Measurements on PbS (Fm-3m, NaCl type) yield a melting point of 1400 K.
Measurements on Ag (freezing point, relative to Cu point at 1358.03 K) yield a melting point of 1235.2 K.
Measurements on RbCl yield a melting point of 990.7 K.
By experiment, one obtains for NiAs2 (Pnnm, rammelsbergite, marcasite type, incongruent, peritectic temperature) a melting point of 1125 K.
Measurements on W yield a melting point of 3642 K.
By experiment, one obtains for Hf (marked uncertain) a melting point of 2495 K.
By experiment, one obtains for Bi2O3 (cubic) a melting point of 1097 K.
Measurements on BaCuF4 yield a melting point of 1000 K.
Measurements on CaAl4O7 (grossite, congruent) yield a melting point of 2021 K.
By experiment, one obtains for Y2SiO5 a melting point of 2250 K.
By experiment, one obtains for HI (I) a melting point of 222.31 K.
By experiment, one obtains for Ar (solid) a melting point of 83.95 K.
Measurements on KBO2 (trigonal) yield a melting point of 1213 K.
Measurements on TlBr0.4Cl0.6 (Pm-3m, CsCl type) yield a melting point of 696 K.
By experiment, one obtains for Eu a melting point of 1092 K.
By experiment, one obtains for Th2Nb2O9 (cr I) a melting point of 1614 K.
By experiment, one obtains for WSi2 a melting point of 2450 K.
By experiment, one obtains for Ta0.8Zr0.2C (solid solution 4TaC + 1ZrC) a melting point of 4205 K.
Measurements on Cs yield a melting point of 303 K.
By experiment, one obtains for V2O4 a melting point of 1818 K.
Measurements on IBr (Cmc21, partly dissociates on melting) yield a melting point of 314 K.
By experiment, one obtains for MgI2 a melting point of 907.15 K.
By experiment, one obtains for Ta (polycrystal, 99.96% purity) a melting point of 3269 K.
By experiment, one obtains for GdF3 (hexagonal) a melting point of 1505 K.
By experiment, one obtains for NbN (cubic, approximate, unreliable, nitrogen loss on heating) a melting point of 2477 K.
Measurements on Ta2O5 yield a melting point of 2100 K.
By experiment, one obtains for GeO2 a melting point of 1389 K.
By experiment, one obtains for Cd4Sb3 (β) a melting point of 703 K.
By experiment, one obtains for H2 (solid, 99.8% parahydrogen, triple point) a melting point of 13.845 K.
By experiment, one obtains for N2 (solid, at 1 atm) a melting point of 63.14 K.
Measurements on Gd2SiO5 yield a melting point of 2170 K.
Measurements on LaB6 (congruent) yield a melting point of 2988 K.